Measurements on Ta0.28B0.72 (P6/mmm, AlB2 type, high-boron composition of TaB2 phase) yield a unit cell of c = 3.29 Å.

Measurements on Ce(SeO3)2 yield a unit cell of a = 7.008 Å, b = 10.587 Å, c = 7.262 Å.

Measurements on Ni0.56Co0.09Mn0.20Al0.15 (film, A2, Heusler (doubled) cell, sputtered film annealed 5 h) yield a unit cell of a = 5.8 Å.

By experiment, one obtains for (BN)0.4C0.6 (cubic, diamond/c-BN type, quenched from high pressure) a unit cell of a = 3.596 Å.

By experiment, one obtains for YBa2(Cu0.975Zn0.025)3O7 (orthorhombic) a unit cell of a = 3.82 Å, b = 3.89 Å, c = 11.673 Å.

By experiment, one obtains for Na2ReF6 (orthorhombic) a unit cell of a = 5.81 Å, b = 4.49 Å, c = 10.1 Å.

By experiment, one obtains for K3Sb (P63/mmc, DO18) a unit cell of a = 6.04 Å, c = 10.71 Å.

By experiment, one obtains for ZnS (4H) a unit cell of a = 3.814 Å, c = 12.46 Å.

By experiment, one obtains for YClH0.82 (R-3m, ZrCl type) a unit cell of a = 3.753 Å, c = 27.387 Å.

Measurements on YBa2Cu3O6.81 (orthorhombic 123) yield a unit cell of a = 3.823 Å, b = 3.886 Å, c = 11.681 Å.

Measurements on Cs6P6O18(H2O)6 (triclinic) yield a unit cell of a = 9.904 Å, b = 9.898 Å, c = 9.013 Å.

Measurements on CrB (orthorhombic (ξ)) yield a unit cell of a = 2.95 Å.

Measurements on Cu2FeSiSe4 (I-42m, stannite, 300 K) yield a unit cell of a = 5.549 Å, c = 10.951 Å.

Measurements on GaOCl (powder, AlOCl type, orthorhombic) yield a unit cell of a = 5.65 Å, b = 8.33 Å, c = 5.08 Å.

By experiment, one obtains for FeOOH (feroxyhite (δ), hexagonal) a unit cell of a = 2.95 Å, c = 4.56 Å.

By experiment, one obtains for K2MnF6 a unit cell of a = 5.71 Å, c = 4.65 Å.

Measurements on ZrO2 (tetragonal, 1523 K) yield a unit cell of a = 3.64 Å, c = 5.27 Å.

Measurements on Os2Ge3 (orthorhombic Ru2Ge3 type) yield a unit cell of c = 5.755 Å.

By experiment, one obtains for Cu(UO2)2(SiO3OH)2(H2O)6 (cuprosklodowskite) a unit cell of a = 7.052 Å.

Measurements on Na (Im-3m, bcc, near the 23 K martensitic transition) yield a unit cell of a = 4.23 Å.

By experiment, one obtains for VSbFe (F-43m, MgAgAs type (half-Heusler)) a unit cell of a = 5.823 Å.

Measurements on TaSe2 (P63/mmc, 2H) yield a unit cell of a = 3.43 Å, c = 12.71 Å.

Measurements on K2LiBi(NO2)6 (J2_1 or related structure) yield a unit cell of a = 10.54 Å.

Measurements on TiGa2 (HfGa2 type) yield a unit cell of a = 3.929 Å.

Measurements on Ho2Ti2O7 (Fd-3m) yield a unit cell of a = 10.098 Å.

Measurements on Mg0.9Mn0.1Fe2O4 (Fd-3m, ceramic, spinel, quenched from 1000 C) yield a unit cell of a = 8.403 Å.

By experiment, one obtains for KC60 (Fm-3m, fcc rocksalt structure, 473 K) a unit cell of a = 14.07 Å.

Measurements on RbHg2 (KHg2 type) yield a unit cell of a = 8.449 Å, b = 5.3 Å, c = 8.981 Å.

By experiment, one obtains for MnWO4 a unit cell of a = 4.83 Å, b = 5.76 Å, c = 4.994 Å.

Measurements on Tl2Ba2Ca3Cu4O12 (I4/mmm, 2234, body-centered tetragonal) yield a unit cell of a = 3.85 Å, c = 42 Å.

Measurements on La (hexagonal ABAC, 298 K) yield a unit cell of a = 3.77 Å.

Measurements on Ce3B2N4 (orthorhombic) yield a unit cell of c = 10.713 Å.